Values from experiment

Co3V (hexagonal order lost above 1070 C) | lab-measured | melting point 1400 °C
RbFe(SO4)2(H2O)12 | lab-measured | melting point 48.53 °C
CaAl2Si2O8 (anorthite, congruent, at 1 atm) | lab-measured | melting point 1553 °C
NH4F (solid) | lab-measured | melting point 238 °C